Task: give the experimental result for LaMgAl11O19 (P63/mmc, magnetoplumbite, mean, octahedral 2a site, for Al-O).
Answer: bond length 1.9 Å

Q: What bond length has been measured for CsF (Fm-3m, rock-salt, for Cs-F)?
A: 3 Å.